Values from experiment

By experiment, one obtains for Fe (Fm-3m, γ, at 0.15 wt% C, for C, 1273 K) a diffusion coefficient of 2.5e-07 cm²/s.